{"formula": "Hg (solid, for Hg-Hg)", "source": "measured", "bond length [Å]": 3.01}
{"formula": "S4N4FeCl3 (P21/c, β, for Fe-Cl)", "source": "measured", "bond length [Å]": 2.166}
{"formula": "KNCSe (for C-Se)", "source": "measured", "bond length [Å]": 1.829}
{"formula": "Mo3Se4 (mean distance within Mo6 cluster, for Mo-Mo)", "source": "measured", "bond length [Å]": 2.76}
{"formula": "Cd (for Cd-Cd)", "source": "measured", "bond length [Å]": 2.98}
{"formula": "K2Cr3O9 (Cr(VI), tetrahedral, for Cr-O)", "source": "measured", "bond length [Å]": 1.65}
{"formula": "Sr2P2O7 (α, average, terminal O, for P-O)", "source": "measured", "bond length [Å]": 1.5}
{"formula": "PbGd3Nb6Cl15O6 (shortest, O-bridged edge of Nb6 cluster, for Nb-Nb)", "source": "measured", "bond length [Å]": 2.7986}
{"formula": "Hf6Fe16Si7 (Fm-3m, powder, Mg6Cu16Si7 type, for Fe-Si)", "source": "measured", "bond length [Å]": 2.34}
{"formula": "BaTiO3 (tetragonal perovskite, longest, one of six bonds, for Ti-O, 298 K)", "source": "measured", "bond length [Å]": 2.17}
{"formula": "CuS (hP12, atomic positions not accurately established, for Cu-S)", "source": "measured", "bond length [Å]": 2.17}
{"formula": "NbS2Cl2 (C2/m, NbS2Cl2 type, monoclinic, within S2 polyanion, for S-S)", "source": "measured", "bond length [Å]": 2.03}
{"formula": "LaPt4Ge12 (Im-3, filled skutterudite, for Pt-Ge)", "source": "measured", "bond length [Å]": 2.487}
{"formula": "Ce2C3 (for C-C)", "source": "measured", "bond length [Å]": 1.276}
{"formula": "ICl2SbCl6 (within ICl2+ cation, longer bond, for I-Cl)", "source": "measured", "bond length [Å]": 2.33}
{"formula": "SiO2 (high quartz (β), for Si-O, 848 K)", "source": "measured", "bond length [Å]": 1.62}
{"formula": "NaY(SO4)2(H2O) (shortest Na-O distance, for Na-O)", "source": "measured", "bond length [Å]": 2.354}
{"formula": "LiFe(WO4)2 (C2/c, shortest of six distances, for Fe-O)", "source": "measured", "bond length [Å]": 1.82}
{"formula": "CuBr2 (distorted CdI2 type, 4 short bonds of distorted octahedron, for Cu-Br)", "source": "measured", "bond length [Å]": 2.4}
{"formula": "Ni(NH3)4(NO2)2 (C2/m, trans, monoclinic, Ni to ammonia N, for Ni-N)", "source": "measured", "bond length [Å]": 2.109}
{"formula": "RbF (Fm-3m, rocksalt, for Rb-F, 293 K)", "source": "measured", "bond length [Å]": 2.815}
{"formula": "K2OsNCl5 (Cl cis to nitrido ligand, for Os-Cl)", "source": "measured", "bond length [Å]": 2.362}
{"formula": "CsH (for Cs-H)", "source": "measured", "bond length [Å]": 3.19}
{"formula": "Al3Ge2NiY3 (P-62m, ordered Fe2P-type variant, for Al-Ge)", "source": "measured", "bond length [Å]": 2.762}
{"formula": "La0.95Al0.05FeO3 (orthorhombic perovskite, Fe-O2 bond, for Fe-O)", "source": "measured", "bond length [Å]": 1.9946}
{"formula": "KCs2MnF6 (I4/mmm, powder, four short bonds of Jahn-Teller distorted octahedron, for Mn-F)", "source": "measured", "bond length [Å]": 1.92}
{"formula": "BaB2O4 (within B3O6 ring, approximate, for B-O)", "source": "measured", "bond length [Å]": 1.4}
{"formula": "Fe2F5(H2O)2 (Imma, Fe(II)-O of water, for Fe-O)", "source": "measured", "bond length [Å]": 2.13}
{"formula": "MnCl2(H2O)4 (P21/c, average, for Mn-Cl)", "source": "measured", "bond length [Å]": 2.488}
{"formula": "CsAl(SO4)2(H2O)12 (alum, water H2O(1), first H, for O-H)", "source": "measured", "bond length [Å]": 0.955}
{"formula": "Cu0.70TiS2 (R-3m, AgCrSe2 type, for Ti-S)", "source": "measured", "bond length [Å]": 2.46}
{"formula": "Na2.9Ca0.8K0.2Al3.7Si8.3O24.2Cl0.7(CO3)0.2 (P42/n, marialite (scapolite), mean over the Si-only tetrahedral site, for Si-O)", "source": "measured", "bond length [Å]": 1.608}